Measured properties

- Ga2O3 (β, E parallel to b, optical absorption, along b): optical gap (lab-measured) 4.9 eV
- Cd3PCl3 (UV-visible absorption): optical gap (lab-measured) 2.7 eV
- CeO2 (powder, Tauc plot, UV-vis diffuse reflectance, 298 K): optical gap (lab-measured) 3.02 eV
- SiC (15R, indirect exciton transition edge, excitonic gap, optical absorption, 6 K): optical gap (lab-measured) 2.99 eV